Sr(Cr0.5Os0.5)O3 (perovskite, (NH4)3FeF6 type) | measured | unit cell a = 7.84 Å
LiFePO4 (triphylite, setting with b longest) | measured | unit cell a = 6.02 Å, b = 10.39 Å, c = 4.72 Å
FeSb2O4 (P42/mbc, schafarzikite) | measured | unit cell a = 8.59 Å, c = 5.91 Å
Sr2SnS5 (orthorhombic) | measured | unit cell a = 4.12 Å, b = 15.8 Å, c = 11.54 Å
PaOS (tetragonal) | measured | unit cell a = 3.83 Å, c = 6.7 Å
PuSi2 (β, AlB2 type (pseudo)) | measured | unit cell a = 3.88 Å, c = 4.08 Å
Cu2Fe(CN)6 (perovskite) | measured | unit cell a = 10 Å
Dy2WO2.84N2.10 (Fm-3m, powder, defect fluorite) | measured | unit cell a = 5.24 Å
La1.88Al20.78O34 (β-Al2O3) | measured | unit cell a = 5.56 Å, c = 22.03 Å
Tl2Ba2CaCu2O8 (I4/mmm) | measured | unit cell a = 3.86 Å, c = 29.31 Å
CaSO4 (oC24) | measured | unit cell a = 6.24 Å
ZnSnP2 (F-43m, sphalerite, 298 K) | measured | unit cell a = 5.65 Å
GdPt2 (Fd-3m, MgCu2 type) | measured | unit cell a = 7.63 Å
YMnO3 (orthorhombic perovskite (high-pressure phase), quenched from high pressure) | measured | unit cell b = 5.85 Å
Tc4Si (Im-3m, α-Fe type) | measured | unit cell a = 3.01 Å
PbF2 (Fm-3m, β, fluorite type (C1), 520 K) | measured | unit cell a = 5.95 Å